Measured properties

Mn2As (powder, tetragonal, Mn(II) site, for Mn) | experimental | ordered moment 3.5 μB
PuSb (Fm-3m, NaCl type, ferromagnetic phase, for Pu) | experimental | ordered moment 0.75 μB
Nd (P63/mmc, dhcp (ABAC), hexagonal sites, for Nd) | experimental | ordered moment 2.3 μB
CrPt (P4/mmm, CuAu (L1_0) type, for Cr, 298 K) | experimental | ordered moment 2.2 μB
MnS2 (for Mn, along [001]) | experimental | ordered moment 5 μB
Fe5Ge3 (P63/mmc, B8_2, 2a site, for Fe, 0 K) | experimental | ordered moment 1.3 μB
CeRu2Al10 (YbFe2Al10 type, approximate value, for Ce, along c) | experimental | ordered moment 0.3 μB
YBa2Cu3O6 (low temperature, approximate, derived using K2CuF4 form factor, for Cu) | experimental | ordered moment 0.64 μB
Y2Fe13.72Si0.28B (P42/mnm, 16k2 site, for Fe, 8 K) | experimental | ordered moment 1.9 μB
CeIn3 (for Ce) | experimental | ordered moment 0.55 μB
NpNi2 (Fd-3m, cubic Laves phase (MgCu2 type), for Np) | experimental | ordered moment 1.2 μB
PrCu2Ge2 (for Pr) | experimental | ordered moment 2.5 μB